composition & method & density [g/cm³] \\
\hline
MnCl2(H2O)4 (298 K) & experiment & 2.016 \\
Xe (Fm-3m, fcc) & experiment & 3.77 \\
CrS & experiment & 4.091 \\
Ag3Al (Mn type (cP20)) & experiment & 8.7 \\
Al2(PO4)F2(OH)(H2O)7 (Fddd, fluellite, natural, Stenna Gwyn) & experiment & 2.17 \\
NaCa16Si23AlO60(OH)8(H2O)14 (P-1, gyrolite) & experiment & 2.445 \\
KAuCl3Br & experiment & 4.05 \\
FeCO3 (R-3c, siderite, specific gravity of natural mineral) & experiment & 3.85 \\
Pb (sand cast, 296 K) & experiment & 11.32 \\
Mg2Si (300 K) & experiment & 1.98 \\
SiO2 (C2/c, moganite (lutecite), monoclinic, calculated from X-ray cell) & experiment & 2.617 \\
KAlSi3O8 (C2/m, orthoclase, natural gem with ilmenite and hematite exsolutions) & experiment & 2.57 \\